Reported measurements

compound, source, longitudinal speed of sound [km/s]
"GeO2 (rutile, 298 K)", measured, 8.56
"Ba0.075Sr0.025Yb0.1Co4Sb12 (Im-3, polycrystal, skutterudite, 99.4% dense, 298 K)", measured, 4.65
"CoTiO3 (R-3, polycrystal, ilmenite structure)", measured, 7.37
"MgO (Fm-3m, polycrystal, periclase, 298 K)", measured, 9.661
LiGaO2 (along c), measured, 6.1
"NaI (along [111], 293 K)", measured, 2.6
"CaWO4 (tetragonal, Hill average of single-crystal elastic constants, 295 K)", measured, 4.553
"B4C (ceramic, density 2.52 g/cm3)", measured, 13.42
"ZnSe (along [100], 300 K)", measured, 4.12
Sr0.5Ba0.5Nb2O6 (along [001]), measured, 5.5
"SiO2 (quartz, along 45 deg to x and y axes)", measured, 5.85
Ca, measured, 4.39
"CdTe (F-43m, zincblende, 300 K)", measured, 3.4
"C (Fd-3m, diamond)", measured, 18.6
"AlAs (F-43m, zincblende, along [110])", measured, 6.24
"RbC8 (stage 1, along c)", measured, 4.35
"MgAl5.2O8.8 (Fd-3m, spinel, isotropic average from single-crystal data, 298 K)", measured, 9.914
"GaN (P63mc, wurtzite, derived from elastic constants, along [100])", measured, 7.96
"PbI2 (P-3m1, CdI2 type, Hill average of single-crystal elastic constants, 298 K)", measured, 1.975
"Mn1.62Fe1.38Al2Si3O12 (Ia-3d, polycrystal, garnet, Hill average from single-crystal data)", measured, 8.48
"Mg1.86Fe0.14SiO4 (olivine, along [100])", measured, 9.887
"CoF2 (P42/mnm, rutile, isotropic Hill average from single-crystal elastic constants, 298 K)", measured, 5.916
"SiO2 (α-quartz, adiabatic, Hill average from single-crystal elastic constants, 293 K)", measured, 6.039
Er, measured, 3.13
"Fe2.43Mg0.42Ca0.12Mn0.03Al2Si3O12 (Ia-3d, garnet, along [110])", measured, 8.51
"CaMgSi2O6 (diopside, quasi-longitudinal, along [011])", measured, 7.82
"SiO2 (quartz (class 32), along [100])", measured, 5.72
FeS2 (pyrite), measured, 8.021
"Mg0.75Fe0.36Al1.90O4 (Fd-3m, spinel, along [001])", measured, 8.393
"W (quasi-isotropic, 298 K)", measured, 5.216
"ZnSe (cubic, along [111], 300 K)", measured, 4.75
CdSe (along c), measured, 3.86